The bandgap is 3.1 eV for Li2SrSnS4 and 2.5 eV for Li2CdGeSe4.